Measured properties

CaAl2Si3O10(H2O)3 (scolecite) was studied experimentally, and its density equals 2.26 g/cm³.
NaCaB5O6(OH)6(H2O)5 (ulexite, specific gravity, rounded) was studied experimentally, and its density equals 2 g/cm³.
(K0.88Na0.07Ca0.03)Fe2.4Ti0.22Mg0.12Mn0.05Al0.09Al1.2Si2.8O10(OH)1.4F0.22Cl0.05 (C2/m, annite 1M, from X-ray cell) was studied experimentally, and its density equals 3.215 g/cm³.
As measured, AgSbF6 (Ia-3, KSbF6 type, cubic) is found to have a density of 4.75 g/cm³.
As measured, Li2CO3 (273 K) is found to have a density of 2.11 g/cm³.
CsH2PO4 (298 K) was studied experimentally, and its density equals 3.304 g/cm³.
MnF2(H2O)(NH3) (298 K) was studied experimentally, and its density equals 2.291 g/cm³.
As measured, Na2H2P2O7(H2O)6 is found to have a density of 1.8 g/cm³.